Measured properties

As measured, Al0.91Sc0.09N (film, c-axis oriented sputtered film, 298 K) is found to have a piezoelectric coefficient e33 of 1.94 C/m².
LiNbO3 (299 K) was studied experimentally, and its piezoelectric coefficient e33 equals 1.77 C/m².